Table 8. Band gap of some solids
Material	E_g (eV)
Tl2GeS3	2.3
Nb21S8	0